Measured properties

W (elastic) by measurement -> Debye temperature 384 K
InSb (F-43m, sphalerite) by measurement -> Debye temperature 228 K
In (low-temperature value) by measurement -> Debye temperature 108 K
Co (hexagonal, mean value) by measurement -> Debye temperature 385 K
TlBr (Pm-3m, CsCl type, Hill average of single-crystal constants, elastic, 298 K) by measurement -> Debye temperature 115.6 K
Cd (calculated from compressibility, Poisson's ratio and density, elastic) by measurement -> Debye temperature 168 K
CdS by measurement -> Debye temperature 215 K
K (Im-3m, bcc, from specific heat between θ/2 and θ, calorimetric) by measurement -> Debye temperature 98 K
Kr (solid, low-temperature limit, near 0 K, calorimetric) by measurement -> Debye temperature 72 K
Zn56.8Mg34.6Y8.6 (icosahedral quasicrystal (Bergman-type), calorimetric) by measurement -> Debye temperature 348 K
Ag by measurement -> Debye temperature 203 K
Sn (crystalline state) by measurement -> Debye temperature 194 K
Hg (solid, calorimetric) by measurement -> Debye temperature 96 K
Si (diamond, 300 K) by measurement -> Debye temperature 645 K
Li (Im-3m, bcc, calorimetric) by measurement -> Debye temperature 360 K
Cu (from measurements near half the Debye temperature) by measurement -> Debye temperature 310 K